Measured properties

SiO2 (amorphous, for Na) | measured | activation energy of diffusion 125.4 kJ/mol
Co0.89Ni0.11 (for Ni, 1514 to 1683 K) | measured | activation energy of diffusion 304 kJ/mol
Hf (β, for C, 2093 to 2403 K) | measured | activation energy of diffusion 167 kJ/mol
Fe (polycrystal, α and β, α phase stabilised by 1 wt% Be, for Be, 1073 to 1773 K) | measured | activation energy of diffusion 218.1 kJ/mol
CrFeCoNi (fcc, tracer diffusion, for Co) | measured | activation energy of diffusion 240 kJ/mol
Fe (α, paramagnetic state, magnetic term alpha=0.074, for Mo, 833 to 1163 K) | measured | activation energy of diffusion 283 kJ/mol
Ca2MgSi2O7 (åkermanite, in CO2, for O, along c, 1273 to 1573 K) | measured | activation energy of diffusion 215 kJ/mol
Cu2S (for Ag, 583 to 1193 K) | measured | activation energy of diffusion 19.18 kJ/mol
Si (for Si) | measured | activation energy of diffusion 425 kJ/mol
Ti (Im-3m, β, self-diffusion, for Ti, 1172 to 1813 K) | measured | activation energy of diffusion 130.6 kJ/mol
Fe (Im-3m, α, interstitial diffusion, for N) | measured | activation energy of diffusion 77 kJ/mol
Al (chemical diffusion, 0.015 at.% Be, for Be, 773 to 908 K) | measured | activation energy of diffusion 163.3 kJ/mol
Tl (α, hexagonal, for Tl, in the basal plane, 420 to 500 K) | measured | activation energy of diffusion 94.6 kJ/mol
KAlSi2O6 (leucite, nominally dry, for O) | measured | activation energy of diffusion 59 kJ/mol
Zr (α, for H, 330 to 970 K) | measured | activation energy of diffusion 56.9 kJ/mol
Mo (chemical diffusion, 0-10 at% Zr, for Zr, 1923 to 2108 K) | measured | activation energy of diffusion 449.2 kJ/mol
Th (for Th) | measured | activation energy of diffusion 349.6 kJ/mol
Cu (for Cu) | measured | activation energy of diffusion 196 kJ/mol
Ta (average, Arrhenius plot slightly curved, for Nb, 1194 to 2757 K) | measured | activation energy of diffusion 413.2 kJ/mol
Ca2Mg0.75Al0.5Si1.75O7 (melilite, for O, 973 to 1573 K) | measured | activation energy of diffusion 133.5 kJ/mol
Ni29.9Fe21.2Al48.9 (Pm-3m, B2, for Ni) | measured | activation energy of diffusion 309 kJ/mol
Fe (bcc, for C) | measured | activation energy of diffusion 86 kJ/mol
Fe0.9669Cr0.0331 (polycrystal, α, paramagnetic, for Fe) | measured | activation energy of diffusion 251.6 kJ/mol
Al2O3 (sapphire, conventional heating, for O) | measured | activation energy of diffusion 710 kJ/mol